Experimental results

| formula | superconducting temperature [K], experimental |
|---|---|
| UCoGe | 0.66 |
| LaPd2Sb2 (CaBe2Ge2 type) | 1.4 |
| NbN0.84 (Fm-3m, B1 (NaCl)) | 13.8 |
| YBa2Cu4O8 (Cmmm, 124) | 80 |